- CsF (291 K): refractive index (experimental) 1.478
- (CaO)3(Al2O3)(H2O)6 (at 589 nm, cubic): refractive index (experimental) 1.605